compound	activation energy of diffusion (experimental) [eV]
Hg0.8Cd0.2Te (slow component, independent of Hg pressure, for Hg, 673 to 763 K)	1.5
PdH0.7 (for H)	0.228
Li2SO4 (fcc, for Tl)	0.19
NaCl (for Zn, 813 to 993 K)	1.06
Ti (for O)	2.21
CdS (for Ag, 523 to 773 K)	1.2
W (for H, 1103 to 2403 K)	0.39
Nb (α, for H, 273 to 573 K)	0.10603
Mo (Im-3m, bcc, self-diffusion, component assigned to divacancy mechanism, for Mo)	5.68
Si (for P, 1173 to 1473 K)	3.66
Si (for Na, 1073 to 1373 K)	0.77
KC24 (stage-2 graphite intercalation compound, for K)	0.126
Si0.95Ge0.05 (isotope heterostructures, for As)	4.23
LaMnO3 (perovskite, tracer diffusion, for O)	2.49
SiO2 (amorphous, for H2)	0.44594
ZnO (plasma-exposed bulk, for D)	0.17
Si (for Si)	4.76
GaAs (for Se, 1273 to 1473 K)	4.21
Ge (for Li, 623 to 1073 K)	0.46
Au (lattice self-diffusion, for Au)	1.76
Al2O3 (sapphire, for O)	6.6
YH1.63 (intermediate-temperature region, from jump frequency, for H, 465 to 600 K)	0.877
InAs (interstitial diffusion, low concentration limit, for Cu)	0.52
CaCO3 (for C, 879 to 1121 K)	2.51